Values from experiment

Experiment gives In(OH)3 (cubic) a formation enthalpy of -916 kJ/mol.
Experiment gives K2C2O4 (298 K) a formation enthalpy of -1350 kJ/mol.
Experiments find that NaHSeO3(H2O)3 (298.15 K) has a formation enthalpy of -1640 kJ/mol.
Experiments find that Li3Bi has a formation enthalpy of -232 kJ/mol.
Experiment gives RuO4 (monoclinic, 298 K) a formation enthalpy of -240 kJ/mol.
Experiment gives NaF (villiaumite, 298.15 K) a formation enthalpy of -570 kJ/mol.
Experiment gives N2H5Cl (solid, 298 K) a formation enthalpy of -197 kJ/mol.
Experiments find that Al2SiO5 (sillimanite, 298.15 K) has a formation enthalpy of -2590 kJ/mol.
Experiment gives NH4NO3 (I, 291 K) a formation enthalpy of -358 kJ/mol.
Experiment gives ZnSe (cubic, 298 K) a formation enthalpy of -163 kJ/mol.
Experiments find that NaCNO has a formation enthalpy of -400 kJ/mol.
Experiment gives VCl3 (298 K) a formation enthalpy of -581 kJ/mol.
Experiment gives Al2SiO5 (P-1, kyanite, 298 K) a formation enthalpy of -2590 kJ/mol.
Experiment gives CoS a formation enthalpy of -83 kJ/mol.
Experiments find that CuI2(NH3)3.333 (298 K) has a formation enthalpy of -405 kJ/mol.
Experiments find that AgOCN has a formation enthalpy of -95 kJ/mol.